{"formula": "Au3In (D0a)", "source": "measured", "unit cell": "a = 5.857 Å, b = 4.735 Å, c = 5.15 Å"}
{"formula": "(Ca4.30Ce5.70)(SiO4)6(F1.0(OH)1.0) (apatite, monoclinic, unique axis c)", "source": "measured", "unit cell": "a = 9.58 Å, b = 9.59 Å, c = 6.98 Å"}
{"formula": "LaSe (Fm-3m, NaCl type)", "source": "measured", "unit cell": "a = 6.066 Å"}
{"formula": "YBa2Cu3O7", "source": "measured", "unit cell": "a = 3.824 Å, b = 3.888 Å, c = 11.69 Å"}
{"formula": "LiCoMnO4 (Fd-3m, spinel)", "source": "measured", "unit cell": "a = 8.059 Å"}
{"formula": "KFe2(PO4)2(OH)(H2O)2 (leucophosphite)", "source": "measured", "unit cell": "a = 9.782 Å, b = 9.658 Å, c = 9.751 Å"}
{"formula": "YBa2Cu3O7 (orthorhombic, oxygen content 7-delta)", "source": "measured", "unit cell": "a = 3.836 Å, b = 3.883 Å, c = 11.68 Å"}
{"formula": "Bi2.25Nd0.75Ti1.5W0.5O9 (powder, orthorhombic Aurivillius m=2)", "source": "measured", "unit cell": "a = 5.398 Å, b = 5.388 Å, c = 24.839 Å"}
{"formula": "Lu2O2SO4 (powder)", "source": "measured", "unit cell": "a = 13.04 Å, b = 4.104 Å, c = 7.929 Å"}
{"formula": "NaYSe2 (R-3m, NaFeO2 type)", "source": "measured", "unit cell": "a = 4.118 Å, c = 20.82 Å"}
{"formula": "Tm2V2O7 (Fd-3m, cubic)", "source": "measured", "unit cell": "a = 9.957 Å"}
{"formula": "Lu2Fe17 (P63/mmc, hexagonal)", "source": "measured", "unit cell": "a = 8.395 Å, c = 8.293 Å"}